Laboratory data

compound & method & Frenkel pair formation energy [eV] \\
\hline
SrF2 (Fm-3m, fluorite, anion Frenkel pair enthalpy, for F) & experiment & 2.3 \\
AgCl (Fm-3m, rocksalt, Cd-doped crystals, Debye-Hückel corrected, for Ag) & experiment & 1.44 \\